Experimental results

[measured] GdRhPb (P-62m, ZrNiAl type, upper of two successive transitions): Néel temperature = 17.6 K
[measured] FeMn (fcc): Néel temperature = 500 K
[measured] UPt3 (preliminary, small-moment order): Néel temperature = 5 K
[measured] MnNb2O6: Néel temperature = 4.4 K
[measured] RbMnF3 (perovskite): Néel temperature = 82 K
[measured] MnI2 (P-3m1, CdI2 type, highest of three magnetic transitions): Néel temperature = 3.95 K
[measured] Sm (R-3m, α, Sm type, hexagonal sites): Néel temperature = 109 K
[measured] K2IrCl6: Néel temperature = 3.01 K